Experimental results

| composition | unit cell, experimental |
|---|---|
| YbAl3(BO3)4 (R32) | a = 9.25 Å, c = 7.19 Å |